Reported measurements

| composition | melting point [°C], experimental |
|---|---|
| HfN (fcc) | 3380 |
| H2SeO4(H2O) | 24 |
| NaMnO4(H2O) | 69 |
| PtSb2 | 1240 |
| Ga2Br4 | 165 |
| W2B5 | 2370 |
| Ni3S2 (β, freezing temperature of melt) | 790 |
| Na | 98 |
| Ba(ClO3)2 (melts with decomposition) | 414 |
| TmBr2 (SrI2 type) | 619 |
| LiEu(SO4)2 (incongruent, approximate) | 760 |
| Ti (Im-3m, β (bcc)) | 1670 |
| Cu3AsS4 (enargite, orthorhombic) | 655 |
| Cu2HgSnSe4 (tetragonal) | 710 |
| Al2O3 (indicative value) | 2050 |
| PbF2 | 818 |
| Fe2As | 931 |
| MnTe (under high vacuum) | 1170 |
| Sn (DSC heating peak temperature, 99.9% purity solder) | 233 |
| Na3PO4(H2O)12 (trigonal) | 73 |
| PoCl4 (in Cl2 atmosphere) | 300 |
| Rb3TiF7 | 806 |
| ZrW2O8 (incongruent) | 1260 |
| Al2O3 (sapphire, whisker) | 2040 |